Experimental results

composition, source, unit cell
MnWO4 (huebnerite), lab-measured, "a = 4.85 Å, b = 5.77 Å, c = 4.98 Å"
"HfW2 (Fd-3m, MgCu2 type)", lab-measured, a = 7.594 Å
K2Pt4S6 (second hexagonal modification), lab-measured, c = 12.77 Å
"KNO3 (niter (aragonite type), Pmcn setting)", lab-measured, "a = 5.42 Å, b = 9.17 Å, c = 6.45 Å"
AgGaGeS4 (orthorhombic), lab-measured, a = 12.028 Å
"Cu2Se (I4/mmm, tetragonal, distorted cuprite type, 383 K)", lab-measured, "a = 10.4 Å, c = 3.93 Å"
"La0.8Ca0.2Cr0.78Co0.1Mn0.12O3 (powder, orthorhombic perovskite)", lab-measured, "a = 5.474 Å, b = 7.753 Å, c = 5.51 Å"
"LaPd2Ge2 (I4/mmm, CeAl2Ga2 type)", lab-measured, "a = 4.338 Å, c = 10.063 Å"
"Au4Zn (film, α3-AuZn, orthorhombic)", lab-measured, "a = 4.026 Å, b = 4.034 Å, c = 4.062 Å"
"RbCl (Fm-3m, NaCl type (B1))", lab-measured, a = 6.56 Å
Ca(Pr0.5Ta0.5)O3 (monoclinic), lab-measured, "a = 4.06 Å, b = 4.05 Å, c = 4.06 Å"
Cr2O3, lab-measured, "a = 4.96 Å, c = 13.584 Å"
Er2ReC2, lab-measured, "a = 6.499 Å, b = 5.035 Å, c = 9.743 Å"
"BaTiO3 (orthorhombic, a axis parallel to cubic a, 273 K)", lab-measured, a = 3.988 Å
"Zr2Be17 (R-3m, Th2Zn17 type)", lab-measured, "a = 7.548 Å, c = 10.997 Å"
HoNi12B6 (298 K), lab-measured, "a = 9.519 Å, b = 7.364 Å, c = 10.956 Å"
"BiI3 (R-3, DO5)", lab-measured, "a = 7.5 Å, c = 20.65 Å"
Ni2Ge (NiAs type), lab-measured, a = 3.96 Å
Nd2O(CO3)2(H2O)2 (orthorhombic), lab-measured, "a = 8.17 Å, b = 8.5 Å, c = 7.45 Å"
"LiZn0.5Mn1.5O4 (spinel, ordered structure)", lab-measured, a = 8.192 Å
"Cd(OH)2 (P-3m1, brucite type)", lab-measured, c = 4.701 Å
"Na0.5Ca0.5Al1.5Si2.5O8 (plagioclase, synthetic, triclinic)", lab-measured, "a = 8.178 Å, b = 12.87 Å, c = 7.102 Å"
"Mg3Si2O5(OH)4 (antigorite, subcell of modulated superstructure, natural sample)", lab-measured, "a = 5.435 Å, b = 9.243 Å, c = 7.27 Å"
"TmFeCoO4 (R-3m, (1,1)-type)", lab-measured, "a = 3.456 Å, c = 25.17 Å"